Laboratory data

Experiment gives Co (β, relative to stable hexagonal α-Co, 298 K) a formation enthalpy of 0.46 kJ/mol.
Experiment gives CuSe (α, 298.15 K) a formation enthalpy of -39.5 kJ/mol.
Experiments find that CrI3 (298 K) has a formation enthalpy of -205 kJ/mol.
Experiment gives HgO (red, 298 K) a formation enthalpy of -91 kJ/mol.
Experiment gives KNO2 (298 K) a formation enthalpy of -370.3 kJ/mol.
Experiments find that CoS1.05 has a formation enthalpy of -84.5 kJ/mol.
Experiments find that TlF (NaCl type) has a formation enthalpy of -326 kJ/mol.
Experiments find that MoO3 (298 K) has a formation enthalpy of -712 kJ/mol.
Experiments find that Ca4Ti3O10 (298 K) has a formation enthalpy of -5664.7 kJ/mol.
Experiments find that MgAl2SiO5(OH)2 (chloritoid, 298 K) has a formation enthalpy of -3551.4 kJ/mol.
Experiments find that Fe(NO3)3(H2O)9 has a formation enthalpy of -3282 kJ/mol.
Experiments find that KBrO4 (298 K) has a formation enthalpy of -287.9 kJ/mol.
Experiments find that SrO (298 K) has a formation enthalpy of -592 kJ/mol.
Experiments find that PbO (massicot (yellow), 298.15 K) has a formation enthalpy of -217.3 kJ/mol.
Experiments find that Y6WO12 has a formation enthalpy of -6694 kJ/mol.
Experiment gives SrBr2(H2O)2 a formation enthalpy of -1330 kJ/mol.